Laboratory data

composition, source, Poisson's ratio
"SiC (ceramic, alpha, sintered, 1273 K)", measured, 0.118
"Mo (Im-3m, bcc, approximate)", measured, 0.33
"Ta4ZrC5 (about 89% dense, 298 K)", measured, 0.212
"MgAl2O4 (ceramic, spinel, density 3.510 g/cm3)", measured, 0.294
"SiC (ceramic, hot pressed, grade SiC-N)", measured, 0.171
Al (wrought/cast), measured, 0.34
"Nb4AlC3 (413 MAX phase, in the basal plane)", measured, 0.22
"Y3Al5O12 (Ia-3d, garnet)", measured, 0.25
"Si3N4 (P31c, polycrystal, α)", measured, 0.3
"Pd (Fm-3m, fcc, annealed, 298 K)", measured, 0.39
"Sn (I41/amd, β)", measured, 0.352
"Hf (commercially pure, 0.2-3% Zr, 293 K)", measured, 0.26
"Dy (P63/mmc, hcp, 300 K)", measured, 0.247
"Cu2O (Cu2O type, Hill average from single-crystal elastic constants, 293 K)", measured, 0.453
Pt0.798Ir0.202 (1473 K), measured, 0.386
"Lu (P63/mmc, hcp)", measured, 0.27
K, measured, 0.35
"Si (Fd-3m, diamond)", measured, 0.22
"AgCl (Fm-3m, rock salt, Hill average of single-crystal constants, 293 K)", measured, 0.415
"C (Fd-3m, diamond, isotropic solid, 298 K)", measured, 0.07
Al (commercially pure), measured, 0.33
"Si3N4 (ceramic, hot pressed, dense, 298 K)", measured, 0.22
Sc, measured, 0.31
"Ca3TaGa3Si2O14 (langasite type, stress along c, strain along a, along c, 290 K)", measured, 0.32